{"formula": "Au (Fm-3m, fcc, electrical conductivity, 300 K)", "source": "experimental", "resistivity [μΩ cm]": 2.2}
{"formula": "K (conductivity, 273 K)", "source": "experimental", "resistivity [μΩ cm]": 6.99}